Measured properties

## V48Fe12Ti25Cr15 (Im-3m, bcc)
Experimental results
unit cell: a = 3.019 Å

## Pt (Fm-3m, fcc (A1))
Experimental results
unit cell: a = 3.912 Å

## Zr4Pt2N (Fd-3m, eta (filled Ti2Ni type))
Experimental results
unit cell: a = 12.43 Å

## Se (hexagonal)
Experimental results
unit cell: a = 4.35 Å, c = 4.95 Å